- InP ((110) face, approximate; Fermi level pinning below conduction band at small Au coverage, clean cleaved surface, with Au): Schottky barrier for electrons (measured) 0.5 eV
- ZnS (n-type; average where reported values spread, with In, 300 K): Schottky barrier for electrons (measured) 1.5 eV
- GaAs (n-type, chemically etched, unannealed, hydrogenated in 0.5 atm H2, with Pd, 298 K): Schottky barrier for electrons (measured) 0.82 eV
- Ge ((111) face, mean of many contacts, n-type Sb-doped 2.5e15 cm-3, effective barrier, with Pd, 298 K): Schottky barrier for electrons (measured) 0.529 eV
- GaAs ((100) face, n-type, CE surface, with Au, 300 K): Schottky barrier for electrons (measured) 0.9 eV
- CdTe (n-type, with Al): Schottky barrier for electrons (measured) 0.76 eV
- GaAs ((110) face, n-type, clean surface, with Cu): Schottky barrier for electrons (measured) 0.87 eV
- GaSb ((110) face, in situ cleaved, n-type, with Ga): Schottky barrier for electrons (measured) 0.47 eV
- GaAs ((100) face, n-type, clean surface, with Pb): Schottky barrier for electrons (measured) 0.8 eV
- GaAs (n-type, electrodeposited Pt, unannealed, 500 um diode, with Pt, 298 K): Schottky barrier for electrons (measured) 0.95 eV
- ZnO ((0001) face, Zn-polar, ideality factor 1.0, with Ir): Schottky barrier for electrons (measured) 1 eV
- Si (n-type, highest reported value, with GdSi2): Schottky barrier for electrons (measured) 0.37 eV
- GaN (film, 7.1e+15 carriers per cm³, n-type, 100 um diode, ideality factor 1.01, with Ni): Schottky barrier for electrons (measured) 0.87 eV
- Si ((111) face, n-type Si, with TiSi2): Schottky barrier for electrons (measured) 0.57 eV
- GaAs ((110) face, n-type, clean surface, with Pt): Schottky barrier for electrons (measured) 0.86 eV
- SiC (film, (0001) face, 3.3e+17 carriers per cm³, 6H, n-type epilayer, Si-face, as-deposited Ti/TiN/Pt contact, with Ti): Schottky barrier for electrons (measured) 0.84 eV
- ZnS (vacuum cleaved, with Al, 300 K): Schottky barrier for electrons (measured) 0.8 eV
- Ge (with Cu): Schottky barrier for electrons (measured) 0.5 eV
- SiO2 (amorphous, film, thermally grown oxide, with Al): Schottky barrier for electrons (measured) 3.15 eV
- GaP ((110) face, n-type, atomically clean surface, with Au, 300 K): Schottky barrier for electrons (measured) 1.1 eV
- GaAs (film, 1e+16 carriers per cm³, MOCVD-grown GaAs, metal deposited in UHV, with Zn): Schottky barrier for electrons (measured) 0.81 eV
- InSb (with Au, 77 K): Schottky barrier for electrons (measured) 0.17 eV
- Si ((111) face, 4e+14 carriers per cm³, n-type, with PtSi): Schottky barrier for electrons (measured) 0.85 eV
- GaAs (1.2 ML Ga interlayer between Sb and n-GaAs, annealed at 200 C, with Sb): Schottky barrier for electrons (measured) 0.97 eV